Measured properties

UPt3 (very weak order, possibly from crystalline imperfections) | lab-measured | Néel temperature 5 K
CoGeO3 (Pbca) | lab-measured | Néel temperature 31 K
CsNiF3 (P63/mmc, hexagonal) | lab-measured | Néel temperature 2.613 K
CuO (monoclinic, bulk) | lab-measured | Néel temperature 230 K